Experimental results

By experiment, one obtains for Gd2S3 (I-43d, γ, Th3P4-defect structure) a unit cell of a = 8.37 Å.

Measurements on KPO3 (T) yield a unit cell of a = 14.02 Å, b = 4.54 Å, c = 10.28 Å.

Measurements on Ni0.3NbS2 (two NbS2 sandwiches per cell, intercalated) yield a unit cell of c = 11.8 Å.

Measurements on SmAu0.95Ga3.05 (I4/mmm, Al4Ba type) yield a unit cell of a = 4.25 Å, c = 10.81 Å.